Measurements on PbCl2 (298 K) yield a standard entropy of 136.1 J/(mol K). Measurements on CaO (298 K) yield a standard entropy of 38 J/(mol K). Measurements on Au (cubic, 298.15 K) yield a standard entropy of 48 J/(mol K). By experiment, one obtains for PbO a standard entropy of 68.5 J/(mol K). Measurements on PbBr2 (orthorhombic) yield a standard entropy of 162 J/(mol K). By experiment, one obtains for Ag2Se (298 K) a standard entropy of 150.3 J/(mol K). Measurements on SrS (298 K) yield a standard entropy of 71.1 J/(mol K). Measurements on PbSe (from cell data at 490-600 K, recalculated to 298.15 K, 298.15 K) yield a standard entropy of 109.6 J/(mol K). Measurements on WOF4 (298 K) yield a standard entropy of 175.6 J/(mol K). By experiment, one obtains for CdS (greenockite) a standard entropy of 70.3 J/(mol K). Measurements on KNO2 (298 K) yield a standard entropy of 152 J/(mol K). Measurements on Cu2S (chalcocite, 298.15 K) yield a standard entropy of 120.75 J/(mol K). Measurements on MgCO3 (magnesite, 298 K) yield a standard entropy of 65.7 J/(mol K). By experiment, one obtains for ZnF2 (tetragonal) a standard entropy of 74 J/(mol K). Measurements on SrSO4 (Pnma, celestine, 298 K) yield a standard entropy of 121.8 J/(mol K). Measurements on Fe(OH)3 (298 K) yield a standard entropy of 106.8 J/(mol K).